Measured properties

NiFe2O4 | measured | unit cell a = 8.34 Å
Ag2Te (silver telluride I, cubic, Z = 2) | measured | unit cell a = 5.29 Å
BiPd (powder, α (monoclinic)) | measured | unit cell a = 5.628 Å, b = 10.662 Å, c = 5.675 Å
Ce0.95Y0.032Sc3.003(BO3)4 (composition refined in R32; space group listed as P321) | measured | unit cell a = 9.755 Å, c = 7.968 Å
Mg1.4Fe0.6SiS4 (orthorhombic) | measured | unit cell b = 7.348 Å, c = 5.901 Å
NpBr3 (α, hexagonal) | measured | unit cell a = 7.97 Å
NiO (Fm-3m, rock-salt, paramagnetic phase, approximate) | measured | unit cell a = 4.17 Å
Cu(NH3)2(SCN)2 | measured | unit cell a = 14.02 Å, b = 8.88 Å, c = 6.1 Å